compound, source, elastic constant C12 [GPa]
"BN (F-43m, zincblende)", lab-measured, 190
PbTe (100 K), lab-measured, 4.81
"Au (adiabatic, 0 K)", lab-measured, 169.7
NaCl, lab-measured, 14
Al, lab-measured, 60.9
Al68.7Pd21.7Mn9.6 (quasicrystal), lab-measured, 85
"CaF2 (cubic, 298 K)", lab-measured, 48.7
"InAs (F-43m, zincblende, 298 K)", lab-measured, 45
AlSb (300 K), lab-measured, 44.2
"Rb (Im-3m, bcc)", lab-measured, 2.44
"MgAl2O4 (spinel, 1000 K)", lab-measured, 154
"Ba2Si2TiO8 (fresnoite, constant electric field, 298 K)", lab-measured, 36
"NaCl (cubic, 298 K)", lab-measured, 12.9
"Si (Fd-3m, diamond, lightly doped, 300 K)", lab-measured, 63.9
Mo (273 K), lab-measured, 157.8
"Ca3Al2Si3O12 (grossular, garnet, 99 mol% grossular, 298 K)", lab-measured, 91.2
"LiH (natural Li isotopes, adiabatic, 298 K)", lab-measured, 15
"Ca3Cr2Si3O12 (uvarovite, garnet, 298 K)", lab-measured, 91
"Fe (α, bcc, 298 K)", lab-measured, 141
"GaN (P63mc, wurtzite, bulk)", lab-measured, 145
"H2O (P63/mmc, ice Ih, 257 K)", lab-measured, 7.08
"HgTe (F-43m, zinc blende, 300 K)", lab-measured, 36.6
"Mo (Im-3m, bcc, 298 K)", lab-measured, 176
CsBr (300 K), lab-measured, 8.41
"Zr (hexagonal, 298 K)", lab-measured, 72.8
"Al (Fm-3m, fcc, 298 K)", lab-measured, 60.9
"LiH (Fm-3m, B1, 298 K)", lab-measured, 14.93
"PbTe (Fm-3m, rock salt, 300 K)", lab-measured, 7
Bi12GeO20, lab-measured, 34.2
GaAs, lab-measured, 53.2
"Mn2SiO4 (olivine, 298 K)", lab-measured, 87
W (298 K), lab-measured, 204.5